Reported measurements

Measurements on Li(N2H5)BeF4 (at 1064 nm, least principal value) yield a refractive index of 1.3962. By experiment, one obtains for AlN (film, at 632.8 nm, thermal CVD at 800-1200 C, oxygen <5%) a refractive index of 2.05.